It takes approximately 2.2 eV to lift an electron across the gap of zinc rhodate. NaLa(WO4)2 ($E_g$ = 4.07 eV) is a wide-gap material.